CeFeGe3 is a metal, with no band gap.

What is the band gap of CeMg? It has none, as it is a metal.

The band gap of Ce2Sn5 is 0 eV, as it is metallic.

The band gap of CeIr2 is 0 eV, as it is metallic.